Values from experiment

composition & method & reflectance [%] \\
\hline
CaF2 (Fm-3m, at 60000 nm, fluorite, polished surface) & experiment & 27 \\
Cu (film, at 450 nm, electrolytically deposited, normal incidence) & experiment & 49 \\
NiAs (P63/mmc, niccolite, visible light, in the basal plane) & experiment & 52 \\
Au (film, at 1500 nm, freshly evaporated mirror coating) & experiment & 98 \\
Ag2Hg3 (Im-3m, at 400 nm, moschellandsbergite (γ-phase silver amalgam), cubic) & experiment & 61 \\
Se (P3121, at 580 nm, trigonal, R1, minimum of anisotropic section) & experiment & 25 \\
Pd5Sb2 (at 640 nm, stibiopalladinite, R1 of anisotropic section, minor Cu) & experiment & 57 \\
Al (film, at 400 nm) & experiment & 93 \\
Si (amorphous, at 193 nm, mainly polished surfaces, 298 K) & experiment & 55 \\
Mg (visible light) & experiment & 93 \\
Cu (film, at 1060 nm, evaporated in high vacuum, 298 K) & experiment & 98 \\
Mo (at 632 nm) & experiment & 57 \\
ZnS (F-43m, at 640 nm, sphalerite, natural mineral) & experiment & 16 \\
Cu3AsS4 (at 600 nm, enargite, unpolarised, mean over many grains, natural mineral) & experiment & 26 \\
CaWO4 (I41/a, at 470 nm, scheelite, polished mineral surface, in air) & experiment & 10 \\
SiO (amorphous, at 563.6 nm) & experiment & 11 \\
CuFeSe2 (Pm-3m, at 640 nm, eskebornite, R1, minimum polarisation) & experiment & 32 \\
Mn (at 589 nm, derived from measured n and k) & experiment & 64 \\
PbSe (at 77000 nm, reststrahlen peak maximum, 298 K) & experiment & 66 \\
Pb5Sb4S11 (at 579 nm, boulangerite, monoclinic, polarised perpendicular to c (Rg), in the basal plane) & experiment & 40 \\